composition & method & formation enthalpy [kcal/mol] \\
\hline
Pr2O3 (298 K) & experiment & -445 \\
Nd2(SO4)3 (298 K) & experiment & -932 \\